When Bi4Ge3O12 (at 480 nm) is measured, the refractive index is 2.1. When Na2Al2Si3O10(H2O)2 (at 589 nm, natrolite, greatest principal value) is measured, the refractive index is 1.5. When Ba2TiSi2O8 (P4bm, at 589 nm, fresnoite, in the basal plane) is measured, the refractive index is 1.8. Researchers measured Ba2NaNb5O15 (at 1064.2 nm, along b) and found that its refractive index is 2.3. Researchers measured AgCl (at 589 nm, 298 K) and found that its refractive index is 2.1. Researchers measured BaF2 and found that its refractive index is 1.4. Researchers measured Cu3(AsO4)2 (at 589 nm, lammerite) and found that its refractive index is 1.9. Researchers measured NH4NO3 (at 589 nm, ammonia-niter, greatest principal value) and found that its refractive index is 1.6. When CsBF4 (at 589.6 nm, orthorhombic) is measured, the refractive index is 1.4. Researchers measured InAs (at 4000 nm) and found that its refractive index is 3.5. Researchers measured CdS (at 589 nm, uniaxial, in the basal plane) and found that its refractive index is 2.5. Researchers measured Y2O3 (ceramic) and found that its refractive index is 1.9. Researchers measured Ba2NaNb5O15 (tungsten bronze type) and found that its refractive index is 2.4. When K2PbCu4O2(SO4)4 (P21/c, at 589 nm, eleomelanite, natural crystal with minor Ca, least principal value) is measured, the refractive index is 1.6. When Hg2Cl2 (along c) is measured, the refractive index is 2.6. When KNbO3 is measured, the refractive index is 2.2. Researchers measured CaSiO3 (P-1, at 589 nm, pseudowollastonite, greatest principal value) and found that its refractive index is 1.7. Researchers measured NiSO4(H2O)7 (P212121, at 589 nm, morenosite, greatest principal value) and found that its refractive index is 1.5. Researchers measured Na4B10O17(H2O)7 (P-1, at 589 nm, ezcurrite, middle principal value) and found that its refractive index is 1.5. When BaCa4Si16O36(OH)2(H2O)10 (Cmcm, at 589 nm, macdonaldite, greatest principal value) is measured, the refractive index is 1.5. Researchers measured Al2TiO5 (at 589 nm, least principal value) and found that its refractive index is 2. When SiO2 (at 508 nm, α-quartz, in the basal plane) is measured, the refractive index is 1.5. Researchers measured Al(OH)3 (P21/c, at 589 nm, hydrargillite (gibbsite), middle principal value) and found that its refractive index is 1.6. Researchers measured Cd (at 633 nm, along c) and found that its refractive index is 1.4.